When BeO (wurtzite) is measured, the unit cell is a = 2.695 Å, c = 4.39 Å. Researchers measured As (R-3m, α-As (hR2-As type), 298 K) and found that its unit cell is a = 3.762 Å, c = 10.542 Å. When LuGaZn5O8 (R-3m, (1,5)-type) is measured, the unit cell is a = 3.32 Å, c = 56.44 Å. Researchers measured KO2 (β, cubic) and found that its unit cell is a = 6.09 Å. Researchers measured H6Pb10Al20(PO4)12(SO4)5(OH)40(H2O)11 (orpheite) and found that its unit cell is a = 7 Å, c = 16.72 Å. When ZnS (P63mc, 6H) is measured, the unit cell is a = 3.82 Å, c = 18.71 Å. When BN (film, cubic, ARE film deposited at 450 C, with C and O impurities) is measured, the unit cell is a = 3.67 Å. When Zn0.9Li0.1O (P63mc, ceramic, wurtzite, 298 K) is measured, the unit cell is a = 3.244 Å, c = 5.199 Å. When EuTe is measured, the unit cell is a = 6.61 Å. When Ce4O4Se3 (powder, orthorhombic) is measured, the unit cell is a = 8.5 Å, b = 13 Å, c = 4.03 Å. When Gd2Co17 (R-3m, Th2Zn17 type) is measured, the unit cell is a = 8.37 Å, c = 12.18 Å. When SrF2 (Fm-3m) is measured, the unit cell is a = 5.78 Å.